Measured properties

formula & method & Néel temperature [K] \\
\hline
BiFeO3 (perovskite, G-type, approximate) & experiment & 640 \\